{"formula": "V (self-diffusion, for V)", "source": "experimental", "activation energy of diffusion [kcal/mol]": 65}
{"formula": "Ge (interstitial, for Li)", "source": "experimental", "activation energy of diffusion [kcal/mol]": 11}
{"formula": "Ti0.17U0.83 (γ, intrinsic diffusion, 16.5-18 at% Ti, for U, 1223 to 1348 K)", "source": "experimental", "activation energy of diffusion [kcal/mol]": 38}
{"formula": "Nb0.4V0.6 (interdiffusion, smoothed against composition, for Nb-V, 1678 to 2023 K)", "source": "experimental", "activation energy of diffusion [kcal/mol]": 64}
{"formula": "Cd (for Cd)", "source": "experimental", "activation energy of diffusion [kcal/mol]": 19}
{"formula": "WC (for W, 2403 to 2573 K)", "source": "experimental", "activation energy of diffusion [kcal/mol]": 138}
{"formula": "ZrNaH(PO4)2(H2O)5 (powder, self-diffusion, higher-temperature stage, for Na)", "source": "experimental", "activation energy of diffusion [kcal/mol]": 10}
{"formula": "Zn (for Sn, along c, 571 to 673 K)", "source": "experimental", "activation energy of diffusion [kcal/mol]": 19}